According to lab measurements, LiMgBN2 (tetragonal) has a density of 1.81 g/cm³.

According to lab measurements, Cu (whisker) has a density of 8.8 g/cm³.